composition	standard entropy (measured) [J/(mol K)]
MgCl2 (298.15 K)	89.62
BaUO4 (Pbcm, orthorhombic, 298.15 K)	177.8
Al2SiO5 (sillimanite, 298 K)	95.93
Tl2S (298 K)	151
CsBr (298 K)	113.05
NiCr2O4 (spinel, normal spinel, includes magnetic entropy, 298 K)	140
Al(OH)3 (gibbsite, 298 K)	68.4
Mg2Sn (298 K)	101.5
CaI2 (P-3m1, 298.15 K)	145.3
Ca3(PO4)2 (α, 298 K)	240.91
ZnS (P63mc, wurtzite)	57.74
P (α white, 298.15 K)	41.1
RuSe2 (Pa-3, pyrite type, 298 K)	81.6
Ag (298 K)	43
TeBr4 (298.15 K)	257.85
Co (marked uncertain, 298 K)	30